Q: What refractive index has been measured for YVO4 (at 532 nm, tetragonal, Nd-doped laser crystal, in the basal plane)?
A: 2.021.

Q: What refractive index has been measured for CoSi2 (Fm-3m, at 590 nm, fluorite)?
A: 3.094.

Q: What refractive index has been measured for Mg3(PO4)2(H2O)8 (C2/c, at 589 nm, bobierrite, least principal value)?
A: 1.51.

Task: give the experimental result for KCl (at 366.3 nm, 296 K).
Answer: refractive index 1.5189

Q: What refractive index has been measured for Sm2(SO4)3(H2O)8 (at 589 nm, least principal value)?
A: 1.5427.

Task: give the experimental result for HIO3 (at 1200 nm, α, middle principal value).
Answer: refractive index 1.923

Q: What refractive index has been measured for NH4H2PO4 (at 486.1 nm, tetragonal, along c)?
A: 1.4847.

Task: give the experimental result for Si (at 10500 nm, 299 K).
Answer: refractive index 3.4178

Q: What refractive index has been measured for BiVO4 (at 671 nm, greatest principal value)?
A: 2.51.

Q: What refractive index has been measured for ZnTe (F-43m, at 616 nm, zincblende)?
A: 3.01.

Q: What refractive index has been measured for SrSO4 (Pnma, at 589 nm, celestine, middle principal value, 293 K)?
A: 1.623.

Task: give the experimental result for CaAl2Si2O8 (P21212, at 589 nm, orthorhombic, middle principal value).
Answer: refractive index 1.58

Q: What refractive index has been measured for PbF2 (film, at 404.5 nm)?
A: 1.824.

Task: give the experimental result for ThSiO4 (I41/amd, at 589 nm, α, zircon type (thorite), grown from fluoride melt, in the basal plane).
Answer: refractive index 1.823

Q: What refractive index has been measured for Na6Fe2SO4(CO3)4 (at 589 nm, only one index listed)?
A: 1.55.

Q: What refractive index has been measured for (NH4)H2PO4?
A: 1.525.